Reported measurements

Task: give the experimental result for (NH4)2ReF6 (hexagonal).
Answer: unit cell a = 6.06 Å, c = 4.77 Å

Q: What unit cell has been measured for HoCo3B2 (P6/mmm, 298 K)?
A: c = 3.02 Å.

Task: give the experimental result for Ta2C.
Answer: unit cell a = 3.09 Å, c = 4.92 Å

Task: give the experimental result for GdSi (FeB type).
Answer: unit cell a = 7.97 Å, b = 3.86 Å, c = 5.75 Å

Task: give the experimental result for FeTe (P63/mmc, NiAs type, composition may deviate from nominal).
Answer: unit cell a = 3.8 Å, c = 5.65 Å

Q: What unit cell has been measured for Er0.7Pr0.3Ba2Cu3O7 (powder, fully oxidised, oxygen content 7.00 ± 0.04, 298 K)?
A: a = 3.83 Å, b = 3.89 Å, c = 11.67 Å.

Task: give the experimental result for Cd5Rb2Al12Si12O48 (Pm-3m, zeolite A).
Answer: unit cell a = 12.2 Å

Task: give the experimental result for PbO2 (α, Pcan setting).
Answer: unit cell a = 5.95 Å, b = 5.5 Å, c = 4.95 Å

Q: What unit cell has been measured for HoZn3 (YZn3 type)?
A: a = 6.7 Å, b = 4.37 Å, c = 10.1 Å.

Task: give the experimental result for UAl3 (Pm-3m, L12).
Answer: unit cell a = 4.28 Å

Task: give the experimental result for PbIn2Sb4Te4 (orthorhombic).
Answer: unit cell a = 7.76 Å, b = 6.41 Å, c = 3.6 Å

Task: give the experimental result for Fe3O4.
Answer: unit cell a = 8.4 Å

Task: give the experimental result for IrAsSb (arsenopyrite, 298 K).
Answer: unit cell a = 6.35 Å, b = 6.3 Å, c = 6.41 Å

Task: give the experimental result for Nb5Si3 (I4/mcm, β, W5Si3 type (D8m)).
Answer: unit cell a = 10.02 Å, c = 5.07 Å

Task: give the experimental result for ZnFe2O4 (Fd-3m, spinel).
Answer: unit cell a = 8.44 Å

Q: What unit cell has been measured for LiBO2 (I-42d, γ)?
A: a = 4.2 Å, c = 6.51 Å.

Task: give the experimental result for ZrN (Fm-3m, rock-salt).
Answer: unit cell a = 4.62 Å

Q: What unit cell has been measured for KAl3(SO4)2(OH)6 (alunite, typical value)?
A: c = 17.32 Å.

Task: give the experimental result for In2Te3 (F-43m, zincblende, zincblende cell, Z = 4/3).
Answer: unit cell a = 6.16 Å

Task: give the experimental result for Al1.67N0.33O2.01 (γ, 33 mol% AlN).
Answer: unit cell a = 7.95 Å

Q: What unit cell has been measured for AlN (P63mc, wurtzite)?
A: a = 3.11 Å, c = 4.98 Å.

Task: give the experimental result for SrCuYS3.
Answer: unit cell a = 10.18 Å, b = 3.94 Å, c = 12.94 Å

Q: What unit cell has been measured for TiN0.42 (Fm-3m, powder, rock salt (B1), nitrogen-poor phase boundary)?
A: a = 4.21 Å.

Q: What unit cell has been measured for HgIn2Te4 (tetragonal, chalcopyrite type)?
A: a = 6.17 Å.